Measured properties

composition, source, density [kg/m³]
UO2 (300 K), experimental, 10890
"Al (99.5% pure, 293 K)", experimental, 2707
"Sm(OH)3 (P63/m, hexagonal)", experimental, 5210
CuCr2O4 (I-42d), experimental, 5490
"CaB6 (Pm-3m, CaB6 type)", experimental, 2460
Bi (293 K), experimental, 9747
"Cl2 (solid, solid just below freezing point)", experimental, 2030
"SiO2 (amorphous, silica optical fiber, typical value)", experimental, 2200
"TiO2 (rutile, 298 K)", experimental, 4260
MoO3 (294 K), experimental, 4692
"Al2O3 (ceramic, 99.5% Al2O3)", experimental, 3980
Si (cubic), experimental, 2329